[experimental] ZnAl2O4 (gahnite, for Zn-O): bond length = 1.97 Å
[experimental] CrF2 (monoclinic distorted rutile, shortest of three pairs of bonds, for Cr-F): bond length = 1.98 Å
[experimental] PdSe2 (PdS2 type, elongated pyrites variant, within Se2 group, for Se-Se): bond length = 2.36 Å
[experimental] In (tI2, for In-In, 298 K): bond length = 3.252 Å
[experimental] Zn (P63/mmc, hcp, for Zn-Zn, in the basal plane): bond length = 2.66 Å
[experimental] Ag3AuTe2 (petzite, shortest distance, for Ag-Te): bond length = 2.9 Å
[experimental] ThSiO4 (P21/c, huttonite, shortest of nine Th-O bonds, equatorial, for Th-O): bond length = 2.4 Å
[experimental] Mn3(Co(CN)6)2(H2O)13 (Fm-3m, for Mn-N): bond length = 2.209 Å
[experimental] HPF3SbF6(HF) (in HPF3+ ion, low temperature, for P-F): bond length = 1.49 Å
[experimental] KCo(Au(CN)2)3 (P312, for Au-C): bond length = 1.99 Å
[experimental] BP (for B-P): bond length = 1.96 Å
[experimental] CaCO3 (R-3c, calcite, for Ca-O, 298 K): bond length = 2.355 Å
[experimental] CePO4 (P3121, average, 8-coordinate Ce, for Ce-O): bond length = 2.48 Å
[experimental] Tl2Ba2CaCu2O8 (equatorial Cu-O, for Cu-O): bond length = 1.928 Å
[experimental] Pu (α, monoclinic, for Pu-Pu, 294 K): bond length = 2.57 Å
[experimental] TlI (Pm-3m, CsCl type, metastable red cubic form, for Tl-I): bond length = 3.64 Å